Measured properties

When HPtCl5(H2O)2 (298 K) is measured, the formation enthalpy is -242 kcal/mol.
Researchers measured MnO2 (from heat of decomposition to elements) and found that its formation enthalpy is -125 kcal/mol.